copper scandium oxide
Band gap: 3.5 eV

RbWTaO6
Band gap: 3.8 eV

samarium oxide
Band gap: 5.0 eV

Na2La2Ti3O10
Band gap: 3.5 eV